Laboratory data

compound & method & refractive index \\
\hline
Na4SiO4 (anisotropic crystal) & experiment & 1.53 \\
K3H(SO4)2 (at 589 nm, monoclinic, middle principal value) & experiment & 1.4899 \\
CaMgSi2O6 (at 589 nm, diopside, least principal value) & experiment & 1.665 \\
K0.95Li0.05Ta0.22Nb0.78O3 (at 633 nm, tetragonal, along c, 298 K) & experiment & 2.2563 \\
NbSi2 (P6222, at 12398 nm, C40, in the basal plane) & experiment & 8.157 \\
SiO2 (at 1159 nm, quartz, along c) & experiment & 1.5415 \\
Mg3B7O13Cl (at 589 nm, boracite, orthorhombic (below 265 C), middle principal value) & experiment & 1.667 \\
MgF2 (film, at 2000 nm) & experiment & 1.35 \\
MgSO4(H2O)7 (at 226 nm, middle principal value, 293 K) & experiment & 1.5266 \\
KCa(Al3Si5O16)(H2O)6 (at 589 nm, phillipsite, single listed index) & experiment & 1.5 \\
Ca3Al2O6 (at 589 nm, 298 K) & experiment & 1.71 \\
PbCl2 (Pnma, at 671 nm, cotunnite, middle principal value) & experiment & 2.1922 \\
Ca3Fe2(SiO4)3 (at 589 nm) & experiment & 1.897 \\
GaAs (at 871 nm, at the bandgap wavelength) & experiment & 3.655 \\
CeO2 (film, usable 400-5000 nm) & experiment & 2.36 \\
SiO2 (amorphous, film, deposited by ethyltriethoxysilane pyrolysis at 825 C) & experiment & 1.43 \\
CaMg3(CO3)4 (R32, at 589 nm, huntite, along c) & experiment & 1.615 \\
KRh(NH3)2(NO2)4(H2O)0.5 (at 589 nm, triclinic, least principal value) & experiment & 1.612 \\
Al2(OH)2Si4O10 (P-1, at 589 nm, pyrophyllite 1Tc, greatest principal value) & experiment & 1.6 \\
(CaSiO3)(CaCO3)(CaSO4)(H2O)15 (at 589 nm, thaumasite, relative to air, along c) & experiment & 1.467 \\
K2MnF5 (at 589 nm, greatest principal value) & experiment & 1.464 \\
KAl2(AlSi3O10)(OH)2 (at 547 nm, muscovite, fast ray, 48.68 um thick sheet) & experiment & 1.596 \\
Zn4Si2O7(OH)2(H2O) (hemimorphite) & experiment & 1.6 \\
ZnS (F-43m, at 589 nm, sphalerite) & experiment & 2.367 \\